Experimental results

According to lab measurements, Mo5SiB2 (T2, integrated interdiffusion coefficient, Mo2B/Mo5Si3 couple, for B, 1873 to 2073 K) has an activation energy of diffusion of 338 kJ/mol.
In the laboratory, Fe0.404Cr0.163Ni0.433 (fcc, for Ni) shows an activation energy of diffusion of 293 kJ/mol.
In the laboratory, Ag0.0505TaS2 (apparent (chemical) diffusion, intercalated Ag, for Ag, 321 to 365 K) shows an activation energy of diffusion of 48.3 kJ/mol.
In the laboratory, Fe (γ, for H, 1184 to 1667 K) shows an activation energy of diffusion of 47.3 kJ/mol.
According to lab measurements, Ta (interstitial solute, for C) has an activation energy of diffusion of 162 kJ/mol.
In the laboratory, SiO2 (amorphous, molecular O2 diffusion, not network oxygen exchange, for O2) shows an activation energy of diffusion of 113 kJ/mol.
According to lab measurements, Pt (13.9 at.% Cu, for Cu, 1310 to 1730 K) has an activation energy of diffusion of 233 kJ/mol.
According to lab measurements, Nb (polycrystal, for Ru, 2026 to 2342 K) has an activation energy of diffusion of 460.1 kJ/mol.
In the laboratory, Fe (α, approximate value, for N) shows an activation energy of diffusion of 75 kJ/mol.
In the laboratory, CdS (for P, 1073 to 1273 K) shows an activation energy of diffusion of 154.1 kJ/mol.
According to lab measurements, Mo0.08Ni0.92 (polycrystal, for Ni, 1272 to 1673 K) has an activation energy of diffusion of 236.1 kJ/mol.
According to lab measurements, UO2 (polycrystal, 3He, implanted, for He) has an activation energy of diffusion of 135 kJ/mol.
In the laboratory, CaAl2Si4O12(H2O)6 (chabazite, self-diffusion, for H2O) shows an activation energy of diffusion of 36 kJ/mol.
In the laboratory, PbS (Fm-3m, sodium chloride, representative literature value, for S) shows an activation energy of diffusion of 135 kJ/mol.
According to lab measurements, Mo (high-energy term of two-exponential fit, for Mo, 1363 to 2723 K) has an activation energy of diffusion of 549.3 kJ/mol.
In the laboratory, Fe (Fm-3m, polycrystal, γ, for Be) shows an activation energy of diffusion of 241.2 kJ/mol.